By experiment, one obtains for Pr6O11 (298 K) a formation enthalpy of -5690 kJ/mol.